Reported measurements

composition & method & Young's modulus [GPa] \\
\hline
BeO (reference value at or below room temperature) & experiment & 380 \\
Au (along [111], 293 K) & experiment & 110 \\
Mo2C (β, L'3) & experiment & 533 \\
Sn (polycrystal, self annealed, fine grained, tension, 298 K) & experiment & 44.3 \\